By experiment, one obtains for La1.89Ca1.20Cu1.91O6 (La2126) a unit cell of a = 3.823 Å, c = 19.41 Å.
By experiment, one obtains for AgTaO3 (perovskite) a unit cell of a = 3.931 Å, b = 3.914 Å, c = 3.931 Å.
Measurements on V0.85Re0.15O2 (P42/mnm, powder, rutile, 295 K) yield a unit cell of a = 4.591 Å, c = 2.845 Å.
Measurements on V6GaSb (cubic) yield a unit cell of a = 4.892 Å.